RbF (Fm-3m, rock salt) by measurement -> elastic constant C44 9.1 GPa
FeS2 (Pa-3, pyrite) by measurement -> elastic constant C44 106 GPa
Mo0.93Re0.07 (Im-3m, bcc, 300 K) by measurement -> elastic constant C44 115 GPa
InSb (77.6 K) by measurement -> elastic constant C44 31 GPa
AgBr (298 K) by measurement -> elastic constant C44 7.3 GPa
Y3Al5O12 (Ia-3d, garnet) by measurement -> elastic constant C44 114 GPa
Ir (300 K) by measurement -> elastic constant C44 256 GPa
CaF2 by measurement -> elastic constant C44 34 GPa
KH2PO4 by measurement -> elastic constant C44 13 GPa
NH4H2PO4 (tetragonal, constant electric field (E = 0)) by measurement -> elastic constant C44 8.7 GPa
Fe by measurement -> elastic constant C44 111 GPa
Au (Fm-3m, fcc) by measurement -> elastic constant C44 42 GPa